Table 8. Bandgap of some solids
Material	E_g (eV)
K₂Cu₂GeS₄	2.3
CuYO₂	3.5
CuCo₂O₄	1.38
CuV₂S₄	0